compound & method & diffusion prefactor D0 [cm²/s] \\
\hline
Ge (substitutional, for Ag, 1073 to 1173 K) & experiment & 0.04 \\
KAlSi3O8 (orthoclase, natural homogeneous orthoclase, for Ar) & experiment & 0.0098 \\
Ti (polycrystal, β, 99.24% pure, for Cr, 1273 to 1473 K) & experiment & 0.005 \\
Co0.798Ni0.202 (for Co, 1118 to 1261 K) & experiment & 5.96 \\